| composition | standard entropy [cal/(mol K)], measured |
|---|---|
| PdO (298 K) | 9.4 |
| NbC (298 K) | 8.38 |
| C (diamond, 298 K) | 0.566 |
| Al(NO3)3(H2O)9 (298 K) | 136 |